Measurements on CaCO3 (R-3c, calcite, X-ray density) yield a density of 2.711 g/cm³.
Measurements on HfC (face-centered cubic, theoretical density from lattice) yield a density of 12.7 g/cm³.
Measurements on BaGd2S4 (Pnma, CaFe2O4 type) yield a density of 5.19 g/cm³.
By experiment, one obtains for LiH (cubic) a density of 0.77 g/cm³.
By experiment, one obtains for CuInSe2 (film) a density of 5.8 g/cm³.
Measurements on Mg2FeBO5 (ludwigite) yield a density of 3.6 g/cm³.
By experiment, one obtains for FeWO4 (P2/c, ferberite) a density of 7.549 g/cm³.
By experiment, one obtains for UO2(IO3)2(H2O) (α, prismatic, 291 K) a density of 5.22 g/cm³.
By experiment, one obtains for LaI3 a density of 5.63 g/cm³.
By experiment, one obtains for FeOOH (akaganeite (β)) a density of 3.56 g/cm³.
By experiment, one obtains for Cu2GeS3 (cubic, high-temperature modification) a density of 4.45 g/cm³.
Measurements on NpO2 (Fm-3m, fluorite, crystalline density) yield a density of 11.14 g/cm³.
Measurements on Ca2Al2SiO7 (gehlenite) yield a density of 3.04 g/cm³.
By experiment, one obtains for Mg (hexagonal, 240 K) a density of 1.7552 g/cm³.
Measurements on Al (99.5% purity, 293 K) yield a density of 2.71 g/cm³.
By experiment, one obtains for NaAlSi3O8 (albite, given as specific gravity) a density of 2.605 g/cm³.